Measured properties

In the laboratory, Ba8Pd3Ge42.5 (Pm-3n, clathrate-I) shows a Vickers hardness of 520 kgf/mm².
According to lab measurements, MoB2 (hexagonal, 0.1 kgf load) has a Vickers hardness of 1380 kgf/mm².
According to lab measurements, UNi5 (microhardness) has a Vickers hardness of 350 kgf/mm².
According to lab measurements, Mo2C (hexagonal) has a Vickers hardness of 1950 kgf/mm².
According to lab measurements, FeAl3 (HV1, 1 kgf load) has a Vickers hardness of 892 kgf/mm².
In the laboratory, Cr (polycrystal, electrolytic, arc-cast, hot worked, recrystallised above 900 C) shows a Vickers hardness of 130 kgf/mm².
According to lab measurements, SiC (ceramic, 97-98% pure, with 2-3 wt% Al2O3) has a Vickers hardness of 3000 kgf/mm².
According to lab measurements, Ir0.25Pt0.75 (annealed) has a Vickers hardness of 240 kgf/mm².